| Compound | Band gap (eV) |
|---|---|
| MgY2S4 | 2.38 |
| iron thiogermanate (Fe2GeS4) | 1.36 |